As measured, NH4HF2 (orthorhombic) is found to have a heat of fusion of 19.1 kJ/mol.

KCN (I, derived from phase diagrams) was studied experimentally, and its heat of fusion equals 14.644 kJ/mol.

Ga2O3 (monoclinic) was studied experimentally, and its heat of fusion equals 100 kJ/mol.

As measured, Pt is found to have a heat of fusion of 21.76 kJ/mol.

As measured, Pb is found to have a heat of fusion of 4.761 kJ/mol.

Tl (β) was studied experimentally, and its heat of fusion equals 4.268 kJ/mol.

B (R-3m, β-B) was studied experimentally, and its heat of fusion equals 50.2 kJ/mol.

As measured, ThCl4 is found to have a heat of fusion of 61.5 kJ/mol.